## Sr(Mn0.5W0.5)O3 (perovskite)
Lab-measured results
Néel temperature: 10 K